{"formula": "U (α-U)", "source": "measured", "elastic constant C22 [GPa]": 199}
{"formula": "MgSiO3 (perovskite, 295 K)", "source": "measured", "elastic constant C22 [GPa]": 525}
{"formula": "Mg2SiO4 (forsterite (olivine), 298 K)", "source": "measured", "elastic constant C22 [GPa]": 200}
{"formula": "BaSO4 (barite, 298 K)", "source": "measured", "elastic constant C22 [GPa]": 81}